Task: give the experimental result for ZnO (Z-cut plate, piezoelectrically active mode, along c).
Answer: longitudinal speed of sound 6.4 km/s

Task: give the experimental result for Ni.
Answer: longitudinal speed of sound 5.8 km/s

Task: give the experimental result for InAs (F-43m, 2.4e+17 carriers per cm³, zincblende, along [110], 77 K).
Answer: longitudinal speed of sound 4.4 km/s

Q: What longitudinal speed of sound has been measured for Cd (298 K)?
A: 3 km/s.

Q: What longitudinal speed of sound has been measured for Cu (commercial purity, copper 110)?
A: 4.7 km/s.

Task: give the experimental result for Sb (solid, probably near melting point).
Answer: longitudinal speed of sound 3.4 km/s

Task: give the experimental result for BaTiO3.
Answer: longitudinal speed of sound 5.6 km/s

Task: give the experimental result for EuTe (Fm-3m, along [100], 77.6 K).
Answer: longitudinal speed of sound 3.8 km/s